{"formula": "YMn2Si2 (I4/mmm, powder, ThCr2Si2 type, 293 K)", "source": "measured", "unit cell": "a = 3.94 Å, c = 10.51 Å"}
{"formula": "LaRh (CrB type)", "source": "measured", "unit cell": "c = 4.25 Å"}
{"formula": "Dy2Fe3Si5 (P4/mnc, Sc2Fe3Si5 type)", "source": "measured", "unit cell": "a = 10.42 Å, c = 5.46 Å"}
{"formula": "CsWF7 (cubic)", "source": "measured", "unit cell": "a = 5.49 Å"}
{"formula": "Ag3CuS2 (I41/amd, jalpaite)", "source": "measured", "unit cell": "a = 8.66 Å, c = 11.74 Å"}
{"formula": "FeF3 (DO12)", "source": "measured", "unit cell": "a = 5.23 Å, c = 13.38 Å"}
{"formula": "LiNbO3 (stoichiometric)", "source": "measured", "unit cell": "c = 13.87 Å"}
{"formula": "Cu3.71Ba4Ge2Te9 (orthorhombic)", "source": "measured", "unit cell": "a = 8.65 Å, b = 13.53 Å, c = 10.08 Å"}
{"formula": "IrSb (NiAs type)", "source": "measured", "unit cell": "a = 3.98 Å"}
{"formula": "Mn3Sn (P63/mmc, hexagonal DO19)", "source": "measured", "unit cell": "a = 5.66 Å, c = 4.53 Å"}
{"formula": "Li (Im-3m, bcc, 78 K)", "source": "measured", "unit cell": "a = 3.48 Å"}
{"formula": "U3O7 (Pa-3, cubic)", "source": "measured", "unit cell": "a = 5.42 Å"}
{"formula": "Cs(UO2)(NbO4)", "source": "measured", "unit cell": "a = 7.43 Å, b = 8.7 Å, c = 10.67 Å"}
{"formula": "Y(Ti0.5Mo0.5)O4 (I41/a, scheelite)", "source": "measured", "unit cell": "a = 5.08 Å, c = 11.06 Å"}
{"formula": "SrAu2Si2 (I4/mmm, ThCr2Si2 type)", "source": "measured", "unit cell": "a = 4.37 Å, c = 10.14 Å"}
{"formula": "Yb5Si3 (P63/mcm, Mn5Si3 type)", "source": "measured", "unit cell": "c = 6.28 Å"}
{"formula": "Nd0.55Y0.45MnO3 (powder, orthorhombic perovskite, Pbnm, 300 K)", "source": "measured", "unit cell": "a = 5.34 Å, b = 5.86 Å, c = 7.45 Å"}
{"formula": "Ni2MnIn (Fm-3m, Cu2MnAl type)", "source": "measured", "unit cell": "a = 6.07 Å"}
{"formula": "RbSm(SO4)2(H2O)4 (powder)", "source": "measured", "unit cell": "a = 6.54 Å, b = 18.94 Å, c = 8.72 Å"}
{"formula": "Fe (Im-3m, bcc, 1073 K)", "source": "measured", "unit cell": "a = 2.89 Å"}
{"formula": "Ni10P3Sn (powder, T1, Ni10P3Sn type)", "source": "measured", "unit cell": "a = 7.68 Å"}
{"formula": "Al2SiO5 (andalusite, 298 K)", "source": "measured", "unit cell": "a = 7.8 Å, b = 7.9 Å, c = 5.56 Å"}
{"formula": "Lu2Cu2O5 (Ho2Cu2O5 type)", "source": "measured", "unit cell": "a = 12.35 Å, b = 10.7 Å, c = 3.4 Å"}
{"formula": "Mn3AuN (Pm-3m, Mn4N type, 298 K)", "source": "measured", "unit cell": "a = 4.02 Å"}
{"formula": "K2Hg6S7 (tetragonal)", "source": "measured", "unit cell": "a = 13.8 Å, c = 4.08 Å"}
{"formula": "Au0.47Mn0.53 (cubic, 47 at.% Au, 450 K)", "source": "measured", "unit cell": "a = 3.21 Å"}
{"formula": "PbPr2Se4 (I-43d, Th3P4 type)", "source": "measured", "unit cell": "a = 9 Å"}
{"formula": "Zr0.99Nd0.005Ce0.005SiO3.9975 (I41/amd, ceramic, zircon)", "source": "measured", "unit cell": "a = 6.6 Å, c = 5.98 Å"}
{"formula": "Cd", "source": "measured", "unit cell": "a = 2.97 Å"}
{"formula": "Al2.25Nb0.75Ti3 (P-3m1, ω, twinned crystal)", "source": "measured", "unit cell": "a = 4.56 Å, c = 5.54 Å"}
{"formula": "RbMnF4 (monoclinic, 298 K)", "source": "measured", "unit cell": "c = 6.05 Å"}
{"formula": "PbSe (Fm-3m, rock-salt)", "source": "measured", "unit cell": "a = 6.12 Å"}